Laboratory data

In the laboratory, Be2SiO4 (phenacite, 298 K) shows an elastic constant C15 of 3.5 GPa.

According to lab measurements, CaMg(CO3)2 (dolomite, 298 K) has an elastic constant C15 of 13.7 GPa.